Measured properties

compound & method & melting point [°C] \\
\hline
U & experiment & 1125 \\